Values from experiment

Researchers measured NaClO4 (298.15 K) and found that its heat capacity is 110.4 J/(mol K).
When AgNO2 (298 K) is measured, the heat capacity is 79.1 J/(mol K).